Measured properties

compound & method & cohesive energy [eV per atom] \\
\hline
TeBr4 & experiment & 1.8 \\